The gap in Pb₂V₂Se₂O₁₁ amounts to 2.39 eV. Another example is Bi₂Se₃, with a gap of around 0.27 eV.